When FeNbO4 (P42/mnm, rutile type) is measured, the unit cell is a = 4.689 Å, c = 3.056 Å.
When Ba6CoNb9O30 (P4bm, tetragonal bronze type) is measured, the unit cell is a = 12.589 Å, c = 4.009 Å.
When NaHSO4 (triclinic) is measured, the unit cell is a = 7.005 Å, b = 7.125 Å, c = 6.712 Å.
When Rb2Pt(CN)4(H2O)1.5 (monoclinic) is measured, the unit cell is a = 12.67 Å, b = 12.78 Å, c = 13.57 Å.
Researchers measured MgCO3(H2O)3 (monoclinic) and found that its unit cell is a = 12.11 Å, b = 5.365 Å, c = 7.697 Å.
When SiO2 (beta cristobalite) is measured, the unit cell is a = 7.16 Å.
When Fe3Al2B2 is measured, the unit cell is a = 5.724 Å, b = 2.857 Å, c = 8.723 Å.
Researchers measured Am2S3 (bcc) and found that its unit cell is a = 8.45 Å.
When ZrO2 (monoclinic (baddeleyite), 298 K) is measured, the unit cell is a = 5.174 Å.
Researchers measured Tb4O(CO3)5(H2O)7 (orthorhombic) and found that its unit cell is a = 9.28 Å, b = 11.42 Å, c = 7.69 Å.
When SiO2 (low-quartz, average for colorless natural crystals, 291 K) is measured, the unit cell is a = 4.913 Å, c = 5.405 Å.
Researchers measured Nd2Co7B3 (P6/mmm, 298 K) and found that its unit cell is a = 5.159 Å.
When IrO2 (P42/mnm, rutile) is measured, the unit cell is a = 4.499 Å, c = 3.146 Å.
When AgMn2O4 (Fd-3m) is measured, the unit cell is a = 8.65 Å.
Researchers measured MgAg(PO3)3 and found that its unit cell is a = 13.888 Å, b = 10.73 Å, c = 9.973 Å.
Researchers measured Fe2F5 (tetragonal) and found that its unit cell is a = 8.05 Å, c = 9.56 Å.